{"formula": "UO2 (293 K)", "source": "experimental", "linear thermal expansion coefficient [10⁻⁶/K]": 8.71}
{"formula": "Y2O3 (slope of smoothed expansion data, 300 K)", "source": "experimental", "linear thermal expansion coefficient [10⁻⁶/K]": 6.63}
{"formula": "V2GeC", "source": "experimental", "linear thermal expansion coefficient [10⁻⁶/K]": 9.4}
{"formula": "Al2O3 (ceramic, α, 99.5% pure, bulk density 3.87 g/cm3, 298 to 1073 K)", "source": "experimental", "linear thermal expansion coefficient [10⁻⁶/K]": 8}
{"formula": "RbBr", "source": "experimental", "linear thermal expansion coefficient [10⁻⁶/K]": 38}
{"formula": "Pd (273 to 573 K)", "source": "experimental", "linear thermal expansion coefficient [10⁻⁶/K]": 12}
{"formula": "CaCO3 (R-3c, calcite, along c, 313 K)", "source": "experimental", "linear thermal expansion coefficient [10⁻⁶/K]": 27}
{"formula": "Gd2O3", "source": "experimental", "linear thermal expansion coefficient [10⁻⁶/K]": 10.44}
{"formula": "MgAl2O4 (ceramic, spinel, 298 to 1273 K)", "source": "experimental", "linear thermal expansion coefficient [10⁻⁶/K]": 8.41}
{"formula": "CrO2 (along c)", "source": "experimental", "linear thermal expansion coefficient [10⁻⁶/K]": -15}
{"formula": "TiO2 (300 K)", "source": "experimental", "linear thermal expansion coefficient [10⁻⁶/K]": 8.3}
{"formula": "Ti (polycrystal, commercially pure, 99.5% Ti, wrought, 293 to 373 K)", "source": "experimental", "linear thermal expansion coefficient [10⁻⁶/K]": 8.6}
{"formula": "W (1273 K)", "source": "experimental", "linear thermal expansion coefficient [10⁻⁶/K]": 5.19}
{"formula": "Ga (orthorhombic, 298 K)", "source": "experimental", "linear thermal expansion coefficient [10⁻⁶/K]": 18.1}
{"formula": "Ni3Al (Pm-3m, L1_2)", "source": "experimental", "linear thermal expansion coefficient [10⁻⁶/K]": 16}
{"formula": "WC", "source": "experimental", "linear thermal expansion coefficient [10⁻⁶/K]": 3.85}